{"formula": "HgS (α, 298 K)", "source": "measured", "density [g/cm³]": 8.09}
{"formula": "PbSe (rock salt, 300 K)", "source": "measured", "density [g/cm³]": 8.3}
{"formula": "FeSO4(H2O)7 (monoclinic)", "source": "measured", "density [g/cm³]": 1.897}
{"formula": "Ni(NH3)6Cl2 (298 K)", "source": "measured", "density [g/cm³]": 1.468}
{"formula": "BiSBr (Pnma, 298 K)", "source": "measured", "density [g/cm³]": 6.83}
{"formula": "KAl3Si3O10(OH)2 (muscovite, average for the mineral)", "source": "measured", "density [g/cm³]": 2.82}
{"formula": "Zn(IO3)2(H2O)2", "source": "measured", "density [g/cm³]": 4.22}
{"formula": "ZnS (F-43m, sphalerite, natural mineral)", "source": "measured", "density [g/cm³]": 3.95}
{"formula": "Rb0.36Sn2.36Bi11.64Se20 (monoclinic, calculated from X-ray cell)", "source": "measured", "density [g/cm³]": 7.071}
{"formula": "Ca(UO2)4(AsO4)2(OH)4(H2O)6 (arsenuranylite, calculated from X-ray cell)", "source": "measured", "density [g/cm³]": 4.25}
{"formula": "Cd", "source": "measured", "density [g/cm³]": 8.639}
{"formula": "Pb2(UO2)(AsO4)2 (P-1, hallimondite, measured specific gravity)", "source": "measured", "density [g/cm³]": 6.39}